Laboratory data

compound	Schottky barrier for electrons (measured) [eV]
Si (amorphous, film, glow-discharge deposited, undoped n-type, approximate, with Pd)	0.94
GaAs (n-type, electrodeposited contact on anodically etched surface, with Au)	0.88